Reported measurements

[experimental] BaSrFe4O8 (P-31m, powder, BaCaFe4O8 type, for Ba-O): bond length = 3 Å
[experimental] Hg2F2 (for Hg-Hg): bond length = 2.5 Å
[experimental] KAl2(AlSi3)O10(OH)2 (P3112, muscovite-3T, mean over tetrahedral site T(2), about Si1.0, for Si-O): bond length = 1.6 Å
[experimental] P4N4Cl8 (cyclic tetramer, for P-N): bond length = 1.6 Å
[experimental] LiRuF6 (for Ru-F): bond length = 1.9 Å
[experimental] MgSO4(H2O)4 (water H2O(4), first H, for O-H): bond length = 0.96 Å
[experimental] SiO2 (α-quartz, longer of two Si-O bonds, for Si-O): bond length = 1.6 Å
[experimental] BN (tetrahedrally bonded form, for B-N): bond length = 1.6 Å